Values from experiment

Al(OH)3 (at 589 nm, gibbsite, least principal value) was studied experimentally, and its refractive index equals 1.567.
As measured, CaAl2Si4O12(H2O)6 (R-3m, at 589 nm, chabazite, in the basal plane) is found to have a refractive index of 1.484.
ZnO (at 600 nm, uniaxial crystal, in the basal plane) was studied experimentally, and its refractive index equals 1.999.
As measured, SiO2 (amorphous, at 1060 nm) is found to have a refractive index of 1.45.
TiO2 (I41/amd, at 589 nm, anatase, in the basal plane) was studied experimentally, and its refractive index equals 2.5.
Zn3(PO4)2(H2O)4 (Pnma, at 589 nm, hopeite, greatest principal value) was studied experimentally, and its refractive index equals 1.599.
Al2(UO2)3(PO4)2(OH)6(H2O)10 (at 589 nm, phuralumite, middle principal value) was studied experimentally, and its refractive index equals 1.616.
As measured, PbSeO3 (at 589 nm, molybdomenite, least principal value) is found to have a refractive index of 2.12.
CoGa2O4 (at 800 nm, spinel) was studied experimentally, and its refractive index equals 1.98.
As measured, CoCe(NO3)6(H2O)8 (at 589 nm, middle principal value) is found to have a refractive index of 1.598.
As measured, Te (along c, 300 K) is found to have a refractive index of 6.3.
As measured, UO3(H2O)2 (Pbca, at 589 nm, schoepite, middle principal value) is found to have a refractive index of 1.72.
SiO2 (amorphous, fused silica, within 550-650 nm) was studied experimentally, and its refractive index equals 1.459.
CaHPO4(H2O)2 (at 589 nm, brushite, least principal value) was studied experimentally, and its refractive index equals 1.5392.
As measured, Cs2Ce(SO4)3(H2O)2 (greatest principal value) is found to have a refractive index of 1.638.
As measured, SiO2 (amorphous, quartz amorphised by fast neutrons, 1.5e20 per cm2) is found to have a refractive index of 1.467.
As measured, Ni (at 10300 nm, 298 K) is found to have a refractive index of 7.11.
As measured, Mg3B7O13Cl (at 589 nm, boracite, least principal value) is found to have a refractive index of 1.662.
NaN(CN)2 (at 589 nm, least principal value) was studied experimentally, and its refractive index equals 1.41.
As measured, KI (at 589 nm, cubic, 298 K) is found to have a refractive index of 1.665.
Gd2(MoO4)3 (at 532.1 nm, along c) was studied experimentally, and its refractive index equals 1.9102.
Al2O3 (R-3c, at 589 nm, corundum, synthetic, along c) was studied experimentally, and its refractive index equals 1.762.
As measured, InN (film, 3e+20 carriers per cm³, at 659 nm, 300 K) is found to have a refractive index of 3.12.
As measured, SiO2 (at 589.2 nm, α-quartz) is found to have a refractive index of 1.5442.